composition	static permittivity (experimental)
AlAs (F-43m, zincblende)	10
Ag3AsS3 (R3c, proustite, constant stress, along c)	22
KCl (Fm-3m, NaCl structure, 500 Hz to 20 MHz, 300 K)	4.9
SiO2 (amorphous, film, grown by high-temperature dry oxidation)	3.9
BaTiO3 (ceramic, approximate)	1100
Si3N4 (ceramic)	8
CsH3(SeO3)2 (at 100 kHz, along x3, 273 K)	12
Ba3MgNb2O9 (ceramic, at microwave frequency, slightly Mg-deficient (x = 0.02 in Ba(Mg1/3-xNb2/3)O3-d), sintered at 1450 C)	32
PbNb2O6	220
Ba2Ti9O20 (ceramic, microwave frequency, approximate)	40
K0.5Na0.5NbO3 (ceramic, air-fired)	290
Al2O3 (amorphous, film, solution-processed AlxOy, deep-UV processed at up to 150 C, 52 nm thick)	9
Ba3ZnTa2O9 (ceramic, hexagonal ordered perovskite, at 12 GHz, sintered 1650 C for 2 h, density 7.92 g/cm3)	30
TeO2 (amorphous, 292 K)	20
Li2MoO4 (ceramic, microwave frequency)	5.5
NaCl (at 3 GHz)	5.9